In the laboratory, Ca12Mg4Al(SiO4)4(BO3)3(CO3)5(H2O) (harkerite) shows a density of 2.96 g/cm³. According to lab measurements, UO2.20 (Fm-3m, fluorite) has a density of 11.27 g/cm³. In the laboratory, NH4Nd(SO4)2(H2O)4 (P21/c) shows a density of 2.58 g/cm³. According to lab measurements, TbFeO3 (Pnma, orthorhombic perovskite) has a density of 7.66 g/cm³. According to lab measurements, CsCdLuTe3 (orthorhombic, X-ray density) has a density of 6.106 g/cm³. According to lab measurements, Al6Si2O13 (ceramic, mullite, listed as bulk density) has a density of 3.15 g/cm³. According to lab measurements, Li2SeO4(H2O) (298 K) has a density of 2.56 g/cm³. According to lab measurements, BeI2 (orthorhombic, 298 K) has a density of 4.325 g/cm³. According to lab measurements, Cu5HoS4 (hexagonal) has a density of 5.39 g/cm³. According to lab measurements, Pb3P2S8 (cubic) has a density of 4.79 g/cm³. In the laboratory, SiC (P63mc, moissanite) shows a density of 3.217 g/cm³. In the laboratory, MgO (cubic, theoretical density) shows a density of 3.57 g/cm³. According to lab measurements, Li3PO4 (Pmn21, lithiophosphate, measured specific gravity) has a density of 2.46 g/cm³. According to lab measurements, Na2CdGe2S6 (monoclinic, calculated from X-ray cell) has a density of 3.121 g/cm³. In the laboratory, Y3Fe5O12 (Ia-3d, garnet, cubic, 293 K) shows a density of 5.188 g/cm³. According to lab measurements, ZnFe2O4 (Fd-3m, spinel) has a density of 5.29 g/cm³. In the laboratory, Pb3(SbO4)2 (monimolite, 293 K) shows a density of 6.58 g/cm³. According to lab measurements, H2O (hexagonal ice, X-ray density, 257 K) has a density of 0.92 g/cm³. According to lab measurements, Al7O3(BO3)(SiO4)3 (dumortierite) has a density of 3.41 g/cm³. According to lab measurements, Cs2O2 (orthorhombic) has a density of 4.74 g/cm³. In the laboratory, Si3N4 (α hexagonal, theoretical density) shows a density of 3.18 g/cm³. According to lab measurements, Au (cubic, specific gravity) has a density of 19.3 g/cm³. According to lab measurements, NaCrSi2O6 (C2/c, ureyite, C-centered clinopyroxene, from unit cell) has a density of 3.592 g/cm³. According to lab measurements, Tl2Cu3FeSe4 (bukovite, calculated from X-ray cell) has a density of 7.4 g/cm³.